Laboratory data

compound	refractive index (measured)
(HAl)0.5(UO2)2(AsO4)2(H2O)10 (at 589 nm, arsenuranospathite III, middle principal value)	1.594